## DyCu2Si2 (for Dy)
Measured results
effective paramagnetic moment: 10.5 μB

## GdCu4Al (P6/mmm, CaCu5 type, for Gd)
Measured results
effective paramagnetic moment: 8.18 μB

## CeAg2Si2 (for Ce)
Measured results
effective paramagnetic moment: 2.54 μB

## (NH4)2Fe(SO4)2(H2O)6 (high spin, for Fe, 80 K)
Measured results
effective paramagnetic moment: 5.4 μB

## V(H2O)6SO4 (for V, 90 K)
Measured results
effective paramagnetic moment: 3.73 μB

## UOSe (P4/nmm, for U)
Measured results
effective paramagnetic moment: 2.87 μB

## NpO2OH(H2O) (for Np)
Measured results
effective paramagnetic moment: 2.59 μB

## Tb2RhSi3 (AlB2-derived hexagonal, for Tb)
Measured results
effective paramagnetic moment: 9.7 μB

## SrTbO3 (pseudocubic perovskite, for Tb)
Measured results
effective paramagnetic moment: 7.75 μB

## HoNi2B2C (for Ho, in the basal plane, 10 to 350 K)
Measured results
effective paramagnetic moment: 9.9 μB

## NdOs4P12 (filled skutterudite, Curie-Weiss fit above 50 K, for Nd)
Measured results
effective paramagnetic moment: 3.03 μB

## UBe13 (Curie-Weiss fit above 150 K, for U)
Measured results
effective paramagnetic moment: 3.08 μB

## Na3FeF6 (high spin, for Fe)
Measured results
effective paramagnetic moment: 5.85 μB

## Co2TiAl (Fm-3m, L2_1, for Co)
Measured results
effective paramagnetic moment: 1.47 μB

## YBa2Cu2.01Co0.99O7.20 (tetragonal 1-2-3, for Co)
Measured results
effective paramagnetic moment: 2.79 μB

## Eu2(SO4)3(H2O)8 (for Eu)
Measured results
effective paramagnetic moment: 3.61 μB